Measured properties

Experiment gives BaTiO3 (at 1058 nm, tetragonal, d15) a second-harmonic coefficient of 17 pm/V.

Experiment gives AgGaSe2 (d36 (= d14 = d25)) a second-harmonic coefficient of 40 pm/V.

Experiments find that LiB3O5 (d21, twofold axis along x2, magnitude; sign opposite to d23) has a second-harmonic coefficient of 0.67 pm/V.

Experiments find that Li2SO4(H2O) (monoclinic, point group 2, d23) has a second-harmonic coefficient of 0.27 pm/V.

Experiments find that YCa4O(BO3)3 (at 1064.2 nm, d31) has a second-harmonic coefficient of 0.41 pm/V.

Experiment gives Ba2NaNb5O15 (at 1060 nm, d33) a second-harmonic coefficient of -18 pm/V.

Experiments find that YCa4O(BO3)3 (at 1064.2 nm, d13) has a second-harmonic coefficient of -0.73 pm/V.

Experiment gives RbTiOPO4 (at 1064 nm, d33) a second-harmonic coefficient of 17 pm/V.

Experiment gives LiTaO3 (at 1064 nm, trigonal, d22, congruent) a second-harmonic coefficient of 1.7 pm/V.